Values from experiment

Pd (273 to 373 K) was studied experimentally, and its heat capacity equals 25.9 J/(mol K).